compound & method & elastic constant C12 [GPa] \\
\hline
Y (P63/mmc, hcp, 400 K) & experiment & 28.4 \\
SiO2 (coesite, 298 K) & experiment & 82.1 \\
YbP (Fm-3m, NaCl structure) & experiment & 150.4 \\
Al70.4Pd21.2Mn8.4 (icosahedral quasicrystal) & experiment & 67 \\
SiC (F-43m, β (zincblende)) & experiment & 146 \\
Ag3AsS3 (R3c, proustite) & experiment & 30.4 \\
Cu & experiment & 124.94 \\
Gd3Ga5O12 (garnet, 293 K) & experiment & 114.9 \\
NaCl (298 K) & experiment & 11.9 \\
Nb (Im-3m, bcc, adiabatic, 300 K) & experiment & 134.5 \\
Mo (bcc) & experiment & 161 \\
Fe (cubic, 293 K) & experiment & 132 \\
Fe0.704Cr0.202Ni0.094 (fcc) & experiment & 137.7 \\
Ta (Im-3m, bcc, 298 K) & experiment & 154.5 \\
NaNH4SeO4(H2O)2 (293 K) & experiment & 8.26 \\
RbBr (Fm-3m, NaCl structure, adiabatic, 298 K) & experiment & 4.95 \\
NaCl (Fm-3m, rocksalt, adiabatic, 80 K) & experiment & 11.7 \\
MnO (Fm-3m, manganosite, 298 K) & experiment & 111.8 \\
CsBr (298 K) & experiment & 8.07 \\
Re (hexagonal, 293 K) & experiment & 277 \\
CaF2 & experiment & 46.8 \\
NaCl (Fm-3m, halite, 1050 K) & experiment & 10.87 \\
RbI (295 K) & experiment & 3.7 \\
ZnS (cubic) & experiment & 64.6 \\
Ni (Fm-3m, fcc, 298 K) & experiment & 154.9 \\
RbI (cubic, 260 K) & experiment & 3.68 \\
ZrO2 (cubic) & experiment & 110 \\
Y2O3 (cubic, 298 K) & experiment & 101 \\
Au & experiment & 159 \\
Nb (bcc) & experiment & 133 \\
Ir & experiment & 249 \\
(ZrO2)0.8891(Y2O3)0.1109 (cubic, 673 K) & experiment & 97.1 \\